Reported measurements

composition, source, refractive index
"Ca3Al2(SiO4)3 (Ia-3d, at 589 nm, grossular, approximate)", lab-measured, 1.734
"KAl2(AlSi3O10)(OH)2 (at 589 nm, muscovite, natural rose-muscovite, minor Li, Rb, F, middle principal value)", lab-measured, 1.586
"TiO2 (P42/mnm, film, rutile, evaporated Ti oxidised in air at 420 C)", lab-measured, 2.8
"BeAl2O4 (at 589 nm, chrysoberyl, greatest principal value)", lab-measured, 1.741
"MgO (at 361.17 nm, periclase, 296.45 K)", lab-measured, 1.7732
"LiB3O5 (at 632.8 nm, n1, least principal value)", lab-measured, 1.5742
"AgGaSe2 (long-wavelength electronic limit n_inf, extrapolated, along c)", lab-measured, 2.586
"CaSi4Al2O12(H2O)4 (Cm, at 589 nm, laumontite, greatest principal value)", lab-measured, 1.52
"EuF3 (at 589 nm, only one index listed)", lab-measured, 1.59
KBr (at 1030 nm), lab-measured, 1.544
"Pt(NH3)2I2 (isomer with NH3 trans to I, least principal value)", lab-measured, 1.8
"MgSO4(H2O)7 (at 718 nm, middle principal value, 293 K)", lab-measured, 1.4518
"NaB3O5 (at 589 nm, least principal value)", lab-measured, 1.518
"Si (Fd-3m, at 5000 nm, diamond)", lab-measured, 3.4223
"Cs4Th(NCS)8 (at 589 nm, greatest principal value)", lab-measured, 1.74
"Fe3(AsO4)2(OH)3(H2O)5 (at 589 nm, pharmacosiderite)", lab-measured, 1.69
"SiO2 (amorphous, at 546 nm, vitreous silica)", lab-measured, 1.46
"EuS (Fm-3m, cubic, at 4f-5d absorption edge)", lab-measured, 2.42
"H2O (at 691 nm, hexagonal ice, in the basal plane, 269.55 K)", lab-measured, 1.3067
"SiO2 (at 589 nm, tridymite, orthorhombic, middle principal value)", lab-measured, 1.469
"ZnO (film, at 632.8 nm, RF-sputtered film, 523 K)", lab-measured, 1.98
"Mg2B6O11(H2O)15 (at 589 nm, kurnakovite, least principal value)", lab-measured, 1.489
"Mg2MnO2(BO3) (Pbam, at 589 nm, fredrikssonite, greatest principal value)", lab-measured, 1.99
"BeO (typical value, in the basal plane)", lab-measured, 1.717
"Si (film, evaporated or sputtered, near-IR)", lab-measured, 3.4
"P (white, cubic)", lab-measured, 2.1463
"Si (amorphous, at 248 nm)", lab-measured, 1.69
"C (Fd-3m, at 486.1 nm, diamond, 293 K)", lab-measured, 2.435
"Al2O3 (R-3c, at 589 nm, corundum, ruby, 298 K)", lab-measured, 1.76
"Ca2B5(SiO9)(OH)5 (at 589 nm, howlite, single value)", lab-measured, 1.59
"InP (at 299792 nm, at about 1 THz, 298 K)", lab-measured, 3.54
"Al2SiO4F2 (at 589 nm, topaz, white and blue topaz, least principal value)", lab-measured, 1.61